Experimental results

Experiment gives Cu2S an electron affinity of 4.25 eV. Experiments find that C ((100) face, diamond, Mg adsorbed on oxygen-terminated surface) has an electron affinity of -2 eV. Experiments find that SnO2 (film, 2.5% Mg-doped, spin-coated) has an electron affinity of 4.98 eV. Experiment gives ZnO (from conduction band minimum versus vacuum) an electron affinity of 4.17 eV. Experiments find that Ar (solid, solid argon) has an electron affinity of -0.4 eV. Experiments find that Ge (approximate value) has an electron affinity of 4.13 eV. Experiments find that Cs3Sb (film, cubic, p-type photocathode, Cs-covered surface, approximate, 298 K) has an electron affinity of 0.45 eV. Experiment gives C ((100) face, diamond, B-doped, hydrogen-terminated) an electron affinity of -0.5 eV. Experiment gives GaN (hexagonal) an electron affinity of 4 eV. Experiments find that SiO2 (film) has an electron affinity of 0.95 eV. Experiment gives CdS (vacuum-cleaved surface) an electron affinity of 4.79 eV. Experiment gives GaN an electron affinity of 4.07 eV.